Laboratory data

- Er2CoGe2 (Sc2CoSi2 type, monoclinic, gamma = 116.89 deg): unit cell (lab-measured) a = 10.359 Å, c = 4.142 Å
- K2Ca2(SO4)3 (Ca-langbeinite): unit cell (lab-measured) a = 10.33 Å, b = 10.5 Å, c = 10.19 Å
- Al3Ti (tetragonal): unit cell (lab-measured) a = 5.435 Å, c = 8.577 Å
- ZrCoGe2 (I4/mmm, TiNiSi2 type, tetragonal): unit cell (lab-measured) a = 13.2 Å, c = 5.23 Å
- NiIn (P6/mmm, CoSn type (B35)): unit cell (lab-measured) c = 4.34 Å
- ThZn9 (P6/mmm, D2d): unit cell (lab-measured) a = 5.237 Å, c = 4.442 Å
- K3Na2LiTeO6: unit cell (lab-measured) a = 9.283 Å, b = 11.874 Å, c = 6.787 Å
- ZnMoTeO6 (orthorhombic): unit cell (lab-measured) a = 5.255 Å
- LiMnPO4 (olivine): unit cell (lab-measured) a = 10.44 Å, b = 6.09 Å, c = 4.75 Å
- InNd3C (Pm-3m, cubic antiperovskite): unit cell (lab-measured) a = 5.045 Å
- ZnGa2Se4 (298 K): unit cell (lab-measured) a = 5.496 Å, c = 10.99 Å
- Fe2SiO4 (olivine): unit cell (lab-measured) a = 4.82 Å, b = 10.485 Å, c = 6.093 Å